UO2 (ceramic, O/M 2.00, after reaction with Cs at 680 C, 298 K) by measurement -> unit cell a = 5.471 Å
Bi2Sr2CaCu2O8 (Bi-2212, modulation neglected, Amaa setting) by measurement -> unit cell a = 5.395 Å, b = 5.396 Å, c = 30.665 Å
Ba0.4Sr0.6TiO3 (film, near-epitaxial PLD film on LSAT) by measurement -> unit cell c = 3.997 Å
RbBr (Fm-3m, NaCl type (B1)) by measurement -> unit cell a = 6.86 Å